formula	hole mass (experimental) [m_e]
GaN (P63mc, wurtzite, crystal-field split-off hole, along c)	0.3
InP (F-43m, zincblende, light holes)	0.11
GaSb (F-43m, zincblende, density-of-states, 77 K)	0.4
PbTe (Fm-3m, cubic, transverse)	0.025
CdS (P63mc, wurtzite, transverse)	0.7
InAs (F-43m, zincblende, heavy holes)	0.6
PbSe (Fm-3m, rock-salt, band edge, L point, transverse)	0.034
PbS (transverse, 0 K)	0.075
Ge (density-of-states, 300 K)	0.42
HgSe	0.3
GaSb (B along [100], classical mass from Luttinger parameters, heavy holes)	0.29
Ge (isotropic spherical-band approximation, light holes, 4 K)	0.044
Ga0.47In0.53As (directional geometric average mass)	0.4
PbTe (density-of-states, at band edge, 77 K)	0.13
InAs (F-43m, zincblende, heavy holes)	0.33
PbSe (band curvature, longitudinal, 298 K)	0.095
GaP (p-type, cyclotron mass, B along [111], light holes, 77 K)	0.16
Ge (Fd-3m, diamond, split-off, 300 K)	0.095
GaP (heavy holes)	0.67
C (Fd-3m, diamond, approximate, two-band analysis neglecting split-off band, light holes)	0.3
GaAs (light holes, 300 K)	0.088
GaP (F-43m, zincblende, parallel to [111], heavy holes, 1.6 K)	0.67
In0.53Ga0.47As (F-43m, zinc blende, along [001], heavy holes)	0.465
GaSb (heavy holes)	0.25